{"formula": "Sn (polycrystal)", "source": "experimental", "shear modulus [GPa]": 17}
{"formula": "CaCO3 (R-3c, calcite, Hill average from measured single-crystal stiffnesses, 298 K)", "source": "experimental", "shear modulus [GPa]": 32}
{"formula": "Co", "source": "experimental", "shear modulus [GPa]": 79}
{"formula": "Ag (maximum over crystal directions, 298 K)", "source": "experimental", "shear modulus [GPa]": 44}
{"formula": "SiO2 (β-SiO2, 873 K)", "source": "experimental", "shear modulus [GPa]": 41}
{"formula": "Mn2SiO4 (olivine, isotropic average, 298 K)", "source": "experimental", "shear modulus [GPa]": 54}
{"formula": "NaF (polycrystal, 298 K)", "source": "experimental", "shear modulus [GPa]": 31}
{"formula": "Ni (polycrystal, commercially pure nickel, grade Ni200, 773 K)", "source": "experimental", "shear modulus [GPa]": 69}
{"formula": "C (Fd-3m, diamond, isotropic polycrystal average)", "source": "experimental", "shear modulus [GPa]": 536}
{"formula": "Cu (polycrystal, annealed wire, anisotropic, torsion)", "source": "experimental", "shear modulus [GPa]": 40}
{"formula": "ZnTe (F-43m, zincblende, isotropic polycrystal average)", "source": "experimental", "shear modulus [GPa]": 25}
{"formula": "Fe (polycrystal, Armco iron, commercial purity)", "source": "experimental", "shear modulus [GPa]": 82}
{"formula": "SiO2 (P42/mnm, stishovite, 298 K)", "source": "experimental", "shear modulus [GPa]": 204}
{"formula": "Rh (Fm-3m, fcc)", "source": "experimental", "shear modulus [GPa]": 147}
{"formula": "Ge33As12Se55 (amorphous)", "source": "experimental", "shear modulus [GPa]": 8.9}
{"formula": "Cu (99.90% pure)", "source": "experimental", "shear modulus [GPa]": 46}
{"formula": "Al2SiO5 (andalusite, Voigt-Reuss-Hill average, 298 K)", "source": "experimental", "shear modulus [GPa]": 99}
{"formula": "RbF", "source": "experimental", "shear modulus [GPa]": 13}
{"formula": "Cu (polycrystal)", "source": "experimental", "shear modulus [GPa]": 42}
{"formula": "MgSiO3 (perovskite, VRH average from single-crystal moduli, 295 K)", "source": "experimental", "shear modulus [GPa]": 184}
{"formula": "SiO2 (amorphous, drawn fibre, 20 um diameter, +/-20%)", "source": "experimental", "shear modulus [GPa]": 39}
{"formula": "Na0.65WO3 (cubic, Hill average from measured single-crystal constants, 431 K)", "source": "experimental", "shear modulus [GPa]": 82}
{"formula": "TiO2 (ceramic, sintered, density 4.0 g/cm3)", "source": "experimental", "shear modulus [GPa]": 90}
{"formula": "Ni (unmagnetised, hard, 293 K)", "source": "experimental", "shear modulus [GPa]": 84}